Measured properties

Measurements on Fe(Rh0.944Pt0.056)1.08 yield a Curie temperature of 636 K.
By experiment, one obtains for ZnNiMnO4 a Curie temperature of 90 K.
Measurements on La1.2Sr1.8Mn2O7 yield a Curie temperature of 150 K.
Measurements on CoCr2O4 (Fd-3m, ferrimagnetic between 31 and 97 K) yield a Curie temperature of 97 K.
Measurements on CsMnF4 yield a Curie temperature of 23 K.
By experiment, one obtains for Fe3O4 (Fd-3m, spinel, ferrimagnetic, from 111Cd probe) a Curie temperature of 848 K.
By experiment, one obtains for Nd0.5Ba0.5CoO3 (disordered perovskite, approximate) a Curie temperature of 130 K.
By experiment, one obtains for La0.7Sr0.3Mn0.9Cr0.1O3 (R-3c, polycrystal) a Curie temperature of 327 K.
Measurements on Eu3(PO4)2 yield a Curie temperature of 5 K.
Measurements on Mg1.4Fe1.4Sb0.2O4 (Fd-3m, polycrystal, spinel) yield a Curie temperature of 520 K.
Measurements on Ni52.2Mn34.3In13.5 (polycrystal, martensite, as-quenched melt-spun ribbon, martensite phase, approximate) yield a Curie temperature of 185 K.
By experiment, one obtains for Zr0.92Ti0.08Zn2 a Curie temperature of 40 K.
Measurements on Ni3Mn (ordered, approximate, highly ordered regions after annealing at 700 K) yield a Curie temperature of 700 K.
By experiment, one obtains for PuH2.45 (β) a Curie temperature of 65 K.
By experiment, one obtains for Fe (Im-3m, bcc) a Curie temperature of 1043 K.
Measurements on NdMnSi2 (TbFeSi2 type, Nd sublattice ordering only; Mn sublattice orders far higher) yield a Curie temperature of 40 K.
Measurements on PrCo2B2 yield a Curie temperature of 16 K.
Measurements on Fe2CrP yield a Curie temperature of 99 K.
By experiment, one obtains for Rh2MnSn (L21) a Curie temperature of 412 K.
By experiment, one obtains for HoRh4B4 a Curie temperature of 6.9 K.
Measurements on CdCr2Se4 (Fd-3m, spinel) yield a Curie temperature of 129.5 K.
By experiment, one obtains for La0.5Ca0.5MnO3 (ferromagnetic onset; antiferromagnetic charge-ordered below 135 K) a Curie temperature of 225 K.
Measurements on Ba2FeReO6 (perovskite, ferrimagnetic) yield a Curie temperature of 300 K.
Measurements on La0.79Ca0.21MnO3 (oxygen content slightly off stoichiometry, exact value not stated; metal-insulator transition specimen) yield a Curie temperature of 192.6 K.
Measurements on Ni1.96Co0.04Mn1.4In0.6 (polycrystal, austenite, austenite phase, transforms to martensite on cooling) yield a Curie temperature of 354 K.
By experiment, one obtains for CoFe2O4 a Curie temperature of 769 K.
By experiment, one obtains for GdNi2 (Fd-3m, MgCu2 type) a Curie temperature of 75 K.
Measurements on Nd0.5Sr0.5MnO3 (ceramic) yield a Curie temperature of 260 K.
By experiment, one obtains for MnBi (P63/mmc, NiAs type) a Curie temperature of 630 K.
By experiment, one obtains for UPt a Curie temperature of 25 K.
Measurements on Ho (P63/mmc, hcp, lower transition, below Néel point) yield a Curie temperature of 20 K.
By experiment, one obtains for Co76B12C12 (amorphous) a Curie temperature of 681 K.